formula & method & ferroelectric Curie temperature [°C] \\
\hline
KH2AsO4 & experiment & -178 \\
Ba0.7Sr0.3TiO3 (film, 2 um heteroepitaxial film on (100) MgO, approximate) & experiment & 80 \\
K4Mn(CN)6(H2O)3 & experiment & -40 \\
CaBi4Ti4O15 (ceramic, Aurivillius, textured 82%, spark plasma sintered) & experiment & 788 \\
Bi4Ti2.98V0.02O12 (ceramic, bismuth layer-structured, m=3) & experiment & 679 \\
BaTiO3 (approximate, cubic to tetragonal transition) & experiment & 130 \\
LaBi3Ti3O12 & experiment & 315 \\
K0.467775Na0.467775Li0.05445Ag0.01Nb0.99Ta0.01O3 (ceramic, perovskite) & experiment & 462 \\
Ba0.976La0.016Ti0.976Ga0.032O3 (ceramic, permittivity maximum at 10 kHz, diffuse transition, tetragonality persists above; nominal composition) & experiment & 40 \\
NH4HSO4 & experiment & -2.55 \\
K0.45Sr0.55Nb1.55O4.65 (tetragonal tungsten bronze, nominal melt composition) & experiment & 156 \\
Pb0.924La0.076Zr0.7Ti0.3O3 (ceramic) & experiment & 100 \\